Laboratory data

Sc (atomization enthalpy at 298 K, 298 K) was studied experimentally, and its cohesive energy equals 389 kJ/mol.